Reported measurements

| formula | Néel temperature [K], experimental |
|---|---|
| Fe2O3 (β, approximate) | 110 |